Values from experiment

Hg0.6Cd0.4Te (p-type, lightly doped, approximate, 170 K) by measurement -> hole mobility 200 cm²/(V s)
CoSb3 (1.2e+18 carriers per cm³, skutterudite, 298 K) by measurement -> hole mobility 2835 cm²/(V s)
Si (film, polysilicon, B-implanted 5e14 cm-2, laser annealed, grains 25 x 2 um) by measurement -> hole mobility 44.5 cm²/(V s)
Ge (bulk) by measurement -> hole mobility 1900 cm²/(V s)
CdTe (intrinsic, nominal value, 298 K) by measurement -> hole mobility 100 cm²/(V s)
GaAs (approximate, 300 K) by measurement -> hole mobility 400 cm²/(V s)
Cu2S (hexagonal, 673 K) by measurement -> hole mobility 0.9 cm²/(V s)
ZnTe (As-doped p-type, highest observed, 298 K) by measurement -> hole mobility 200 cm²/(V s)
SrCu2O2 (tetragonal, p-type) by measurement -> hole mobility 0.5 cm²/(V s)
GaAs (film, 2e+17 carriers per cm³, p-type, Mn-doped, Hall, 296 K) by measurement -> hole mobility 270 cm²/(V s)
Se (amorphous, film, stabilized a-Se, vacuum deposited, drift) by measurement -> hole mobility 0.12 cm²/(V s)
C (Fd-3m, diamond, synthetic, boron-doped, NA-ND 1.689e18 cm-3, 300 K) by measurement -> hole mobility 1200 cm²/(V s)
GaAs (1.6e+19 carriers per cm³, p-type, 297 K) by measurement -> hole mobility 67 cm²/(V s)
InP (relatively pure samples, Hall, 300 K) by measurement -> hole mobility 180 cm²/(V s)
Ge (p-type, Ga-doped, 297 K Hall coefficient 120 cm3/C, Hall, 297 K) by measurement -> hole mobility 1600 cm²/(V s)
GaAs (high purity; Hall mobility divided by measured Hall factor, drift, 77 K) by measurement -> hole mobility 6000 cm²/(V s)